Experimental results

Se (β-monoclinic (red), average over Se8 ring, for Se-Se) by measurement -> bond length 2.34 Å
W (Im-3m, bcc, listed as atomic diameter, for W-W) by measurement -> bond length 2.734 Å
PdSe (Pd(2) site, for Pd-Se) by measurement -> bond length 2.389 Å
K2BaCo(NO2)6 (Fm-3, for Ba-O) by measurement -> bond length 2.864 Å
Yb (P63/mmc, γ, hcp (Mg type), phase stable below 270 K, for Yb-Yb) by measurement -> bond length 3.88 Å
CrSb2 (loellingite, two of the six metal-anion bonds, for Cr-Sb, 298 K) by measurement -> bond length 2.712 Å
Zn(H2O)6(BrO3)2 (for Zn-O) by measurement -> bond length 2.12 Å
HfTe5 (Cmcm, HfTe5 type, orthorhombic, Te(II)-Te(II) pair, for Te-Te) by measurement -> bond length 2.76 Å
NaBr (Fm-3m, NaCl type, for Na-Br) by measurement -> bond length 2.98 Å
K3Mo2(SO4)4(H2O)3.5 (metal-metal bond of order 3.5 in dimer, for Mo-Mo) by measurement -> bond length 2.164 Å
KCrF3 (distorted perovskite, two short bonds of distorted octahedron, for Cr-F) by measurement -> bond length 2 Å
KICl4(H2O) (longest of four unequal bonds in ICl4- ion, for I-Cl) by measurement -> bond length 2.6 Å
In2Mo6Te6 (hexagonal chain compound, for In-Te) by measurement -> bond length 3.48 Å
NiZrH2.7 (filled-up CrB type, oC~19, for Ni-Ni) by measurement -> bond length 2.6 Å
Er2(Pt(CN)4)3(H2O)21 (Pt-Pt spacing along chain, for Pt-Pt) by measurement -> bond length 3.17 Å
ErSb (Fm-3m, NaCl type (B1), for Er-Sb) by measurement -> bond length 3.048 Å
BN (hexagonal, for B-N, in the basal plane) by measurement -> bond length 1.45 Å
Cs4O (Pna21, mean, Cs coordinated by three O, for Cs-O) by measurement -> bond length 3 Å
Ba1.14Mo8O16 (triclinic, Mo(1)-O(3), regular clusters, for Mo-O) by measurement -> bond length 1.936 Å
Na4Ge9O20 (I41/a, shortest, octahedral Ge, for Ge-O) by measurement -> bond length 1.818 Å
CdI2 (CdI2 type, for Cd-I) by measurement -> bond length 2.99 Å
UO2 (fluorite, for U-O) by measurement -> bond length 2.37 Å
CaSi2O5 (P-1, triclinic titanite-related, average for five-coordinated Si site, quenched to room pressure, for Si-O, 298 K) by measurement -> bond length 1.73 Å
EuNi2P2 (I4/mmm, ThCr2Si2 type, for Eu-P) by measurement -> bond length 3.03 Å